Measured properties

In the laboratory, Al(OH)3 (nordstrandite) shows a unit cell of a = 8.758 Å, b = 5.069 Å, c = 10.244 Å.
According to lab measurements, VN (fcc) has a unit cell of a = 4.139 Å.
In the laboratory, MnS2 (Pa-3, pyrite) shows a unit cell of a = 6.11 Å.
In the laboratory, SrCoO3 (perovskite) shows a unit cell of a = 7.725 Å.
According to lab measurements, LaFe4As12 (Im-3, skutterudite) has a unit cell of a = 8.327 Å.
In the laboratory, Nb3Sn (polycrystal, cubic, etched bronze-route filaments, 23.5-25 at.% Sn gradient, 298 K) shows a unit cell of a = 5.288 Å.
According to lab measurements, CaMn0.9Nb0.1O3 (powder, orthorhombic perovskite, slightly oxygen deficient, after calcining with YSZ at 950 C) has a unit cell of a = 5.333 Å, b = 7.511 Å, c = 5.306 Å.
According to lab measurements, Gd2Zr2O7 (fluorite-size cell, half the pyrochlore cell) has a unit cell of a = 5.26 Å.
According to lab measurements, Mg2Si2O6 (low clinoenstatite) has a unit cell of a = 9.607 Å, b = 8.817 Å, c = 5.169 Å.
According to lab measurements, UN (fcc) has a unit cell of a = 4.89 Å.
In the laboratory, TiC0.80 (fcc) shows a unit cell of a = 4.32 Å.
In the laboratory, Mn1.8Zn0.8Sn0.4O4 (I41/amd, hausmannite type, quenched from 1100 C) shows a unit cell of c = 9.067 Å.
According to lab measurements, BiI3 has a unit cell of a = 7.5 Å.
In the laboratory, (La0.18Sm0.20Dy0.18Er0.18Y0.26)2O3 (Ia-3, powder, C-type bixbyite, annealed at 1100 C, 65 nm crystallites) shows a unit cell of a = 10.804 Å.
According to lab measurements, DyFe10Mo2 (I4/mmm, ThMn12 type) has a unit cell of a = 8.538 Å, c = 4.79 Å.
According to lab measurements, Cr2O3 (α) has a unit cell of c = 13.58 Å.